Experimental results

## SiO2 (quartz, in the basal plane, 273 to 373 K)
Experimental results
linear thermal expansion coefficient: 14.4 10⁻⁶/K

## Al2O3 (ceramic, dense sintered, 298 to 1273 K)
Experimental results
linear thermal expansion coefficient: 8.2 10⁻⁶/K

## Sr3B2SiO8 (powder, along a, 298 K)
Experimental results
linear thermal expansion coefficient: -1.3 10⁻⁶/K

## Al2O3 (sapphire, along a)
Experimental results
linear thermal expansion coefficient: 5 10⁻⁶/K